Measured properties

compound & method & linear thermal expansion coefficient [10⁻⁶/K] \\
\hline
Zn (polycrystal, hot-rolled, with grain, 298 K) & experiment & 32.4 \\
InSb (provisional recommended value, 750 K) & experiment & 6.2 \\